Experimental results

compound & method & reflectance [%] \\
\hline
Cu (film, at 1611 nm) & experiment & 97.6 \\
FeAsS (P21/c, at 400 nm, arsenopyrite, R2, polarised, polished section) & experiment & 53 \\
Ge (at 827 nm, at photon energy 1.5 eV) & experiment & 41.9 \\
Al (at 2000 nm, fcc, 99.5% commercial purity) & experiment & 97 \\
Fe (at 9000 nm, bulk metal, 298 K) & experiment & 93.8 \\
Al (at 250 nm, commercial purity 99.5%) & experiment & 87 \\
Al (at 600 nm, approximate value, normal incidence, light near 5e14 Hz) & experiment & 92 \\
Pb2As2S5 (P21/m, at 640 nm, dufrenoysite, R2, higher of two polarisations) & experiment & 35.2 \\
AgCN (at 63000 nm, residual-ray band) & experiment & 3.2 \\
FeS2 (at 600 nm, marcasite, maximum) & experiment & 53 \\
Bi4Se2S (R-3m, at 640 nm, laitakarite, R2, higher of two polarised values) & experiment & 51.7 \\
CuS (P63/mmc, covellite, green light, along c) & experiment & 27 \\
Fe (at 546 nm, native iron, cubic) & experiment & 58.1 \\
Hg3CrO4S2 (P21/c, at 650 nm, edoylerite, lower of two polarisations) & experiment & 16 \\
Fe (polished ore mineral, visible light, rounded) & experiment & 65 \\
Rh (film, at 400 nm, freshly evaporated mirror coating, 293 K) & experiment & 77.5 \\